| formula | density [g/cm³], measured |
|---|---|
| Zn(N2H4)2(NCS)2 (monoclinic) | 1.9 |
| Mn(HSO4)2 (P21/c, 298 K) | 2.4 |
| MnS (α, synthetic, 299 K) | 4.1 |
| Ni0.8Fe0.2 (film, 15.3 nm film on glass) | 8.5 |